Experimental results

TiO2 (in the basal plane) | measured | linear thermal expansion coefficient 6.8 10⁻⁶/K
SrB6 (Pm-3m, CaB6 type) | measured | linear thermal expansion coefficient 6.7 10⁻⁶/K
ZnS (multispectral-grade CVD, 273 K) | measured | linear thermal expansion coefficient 6.3 10⁻⁶/K
B (crystalline, 293 to 1023 K) | measured | linear thermal expansion coefficient 8.28 10⁻⁶/K
CrB2 (ceramic, listed at 20 C, 293 K) | measured | linear thermal expansion coefficient 7.5 10⁻⁶/K
Fe3O4 (573 to 973 K) | measured | linear thermal expansion coefficient 18.8 10⁻⁶/K
Al2O3 | measured | linear thermal expansion coefficient 8.12 10⁻⁶/K
Sn (tetragonal, larger of two principal coefficients) | measured | linear thermal expansion coefficient 30.5 10⁻⁶/K
ZrScW2PO12 (polycrystal, orthorhombic, Pnca setting, along a, 303 to 873 K) | measured | linear thermal expansion coefficient -3.81 10⁻⁶/K
Ta (at standard temperature) | measured | linear thermal expansion coefficient 6.46 10⁻⁶/K
P (white) | measured | linear thermal expansion coefficient 124.5 10⁻⁶/K
TiC (2773 K) | measured | linear thermal expansion coefficient 9.7 10⁻⁶/K
MgF2 (listed for 500 C comparison) | measured | linear thermal expansion coefficient 10.4 10⁻⁶/K
Al2O3 (ceramic, 99.7% pure) | measured | linear thermal expansion coefficient 5 10⁻⁶/K
Mo (100 K) | measured | linear thermal expansion coefficient 2.7 10⁻⁶/K
CrO2 (P42/mnm, rutile, along c, 643 K) | measured | linear thermal expansion coefficient -0.1 10⁻⁶/K
NaAlSi3O8 (albite, along a) | measured | linear thermal expansion coefficient 13 10⁻⁶/K
MnF2 (P42/mnm, rutile, along c, 280 K) | measured | linear thermal expansion coefficient 12.23 10⁻⁶/K
TaC (fcc) | measured | linear thermal expansion coefficient 6.3 10⁻⁶/K
MnF2 (P42/mnm, rutile, in the basal plane, 298 K) | measured | linear thermal expansion coefficient 3.6 10⁻⁶/K
Ba3Pr3Co2Fe2Cu2O18 (double perovskite, oxygen-deficient (O6-delta), wide-range average, may include chemical expansion, 303 to 1123 K) | measured | linear thermal expansion coefficient 16.6 10⁻⁶/K
Zr (P63/mmc, α, hcp (A3), Hf content below 0.01%, in the basal plane, 293 K) | measured | linear thermal expansion coefficient 5.644 10⁻⁶/K
SiO2 (amorphous, fused quartz glass, 113 to 153 K) | measured | linear thermal expansion coefficient -0.43 10⁻⁶/K
SiC (film, polycrystalline or amorphous membrane) | measured | linear thermal expansion coefficient 4.7 10⁻⁶/K
ZrC (mean from room temperature to between 540 and 980 C) | measured | linear thermal expansion coefficient 6.66 10⁻⁶/K
SiO2 (quartz, in the basal plane) | measured | linear thermal expansion coefficient 13.17 10⁻⁶/K
Nb (373 K) | measured | linear thermal expansion coefficient 7.19 10⁻⁶/K
TiB2 (573 to 1273 K) | measured | linear thermal expansion coefficient 8.6 10⁻⁶/K
Cu (500 K) | measured | linear thermal expansion coefficient 18.3 10⁻⁶/K
Sr0.7Ce0.3Mn0.9Cr0.1O3 (ceramic, mean, oxygen-deficient (3-delta), 1073 to 1573 K) | measured | linear thermal expansion coefficient 15.9 10⁻⁶/K
Y2O3 (Ia-3, cubic) | measured | linear thermal expansion coefficient 7.7 10⁻⁶/K
NaCl (288 to 343 K) | measured | linear thermal expansion coefficient 40.49 10⁻⁶/K